Laboratory data

When CeO2 (Fm-3m, fluorite, UO2-doped (up to 5%), high oxygen pressure region, for O) is measured, the interstitial migration energy is 1.5 eV.
When Si (for P, 573 to 1173 K) is measured, the interstitial migration energy is 0.34 eV.
Researchers measured BaF2 (enthalpy, for F) and found that its interstitial migration energy is 0.79 eV.
Researchers measured Cu (activation enthalpy, self-interstitial, for Cu) and found that its interstitial migration energy is 0.12 eV.
When AgBr (colinear interstitialcy mechanism, for Ag) is measured, the interstitial migration energy is 0.058 eV.
When CaF2 (Fm-3m, fluorite, for F) is measured, the interstitial migration energy is 1.04 eV.
Researchers measured NaCl (Fm-3m, rock salt, neutral chlorine interstitial atom, for Cl) and found that its interstitial migration energy is 0.1 eV.
When Si (positively charged self-interstitial, boron-implanted, for Si, 370 to 420 K) is measured, the interstitial migration energy is 0.85 eV.
Researchers measured Fe (self-interstitial, recovery stage I, for Fe) and found that its interstitial migration energy is 0.3 eV.
When Zr (for Zr) is measured, the interstitial migration energy is 0.26 eV.
Researchers measured Fe (Im-3m, α, after electron irradiation, approximate, for Fe) and found that its interstitial migration energy is 0.3 eV.
Researchers measured Pb (Fm-3m, fcc, for Pb) and found that its interstitial migration energy is 0.01 eV.
When Si0.85Ge0.15 (approximate, interstitial carbon, irradiated, strain-relaxed epitaxial, composition-independent for Ge fraction 0 to 0.15, for C) is measured, the interstitial migration energy is 0.75 eV.
When Cu (fcc, for Cu) is measured, the interstitial migration energy is 0.117 eV.
Researchers measured Ag (Fm-3m, fcc, self-interstitial, stage I after low-temperature irradiation, for Ag) and found that its interstitial migration energy is 0.088 eV.
Researchers measured Fe (bcc, self-interstitial, for Fe) and found that its interstitial migration energy is 0.3 eV.
Researchers measured Si (negatively charged interstitial, for Si, 183 K) and found that its interstitial migration energy is 0.35 eV.
When Si (approximate, thermal, without carrier injection, for B) is measured, the interstitial migration energy is 0.6 eV.
When AgBr (noncollinear interstitialcy motion, for Ag) is measured, the interstitial migration energy is 0.28 eV.
When BaF2 (Fm-3m, fluorite, for F) is measured, the interstitial migration energy is 0.77 eV.
When Ni (for He) is measured, the interstitial migration energy is 0.35 eV.
When Pt (for Pt) is measured, the interstitial migration energy is 0.06 eV.
Researchers measured SrF2 (Fm-3m, fluorite, for F) and found that its interstitial migration energy is 1.07 eV.
Researchers measured Si (EPR defect G28, attributed to interstitial B or Si-B split interstitial, for B) and found that its interstitial migration energy is 0.6 eV.
Researchers measured SrF2 (Fm-3m, fluorite, anion interstitial, well below Tc, for F) and found that its interstitial migration energy is 0.7 eV.
Researchers measured Si (for B, 573 to 1173 K) and found that its interstitial migration energy is 0.62 eV.
When AgBr (for Ag) is measured, the interstitial migration energy is 0.11 eV.
When Ge (p-type, electron irradiated, approximate, for Ga, 220 to 270 K) is measured, the interstitial migration energy is 0.4 eV.
Researchers measured AgBr (Fm-3m, rocksalt, collinear interstitialcy jump, for Ag) and found that its interstitial migration energy is 0.058 eV.
Researchers measured Mo (bcc, self-interstitial, for Mo) and found that its interstitial migration energy is 0.08 eV.
When Ge (for Ge, 200 K) is measured, the interstitial migration energy is 0.5 eV.
When Fe (Im-3m, α, carbon interstitial jumps, Snoek relaxation, for C) is measured, the interstitial migration energy is 0.87 eV.